Laboratory data

When SrMoO4 (tetragonal, 298 K) is measured, the standard entropy is 129 J/(mol K).